Measured properties

[lab-measured] Hf (1000 K): thermal conductivity = 21 W/(m K)